Experimental results

Experiments find that InP (zincblende, 300 K) has a refractive index of 3.4.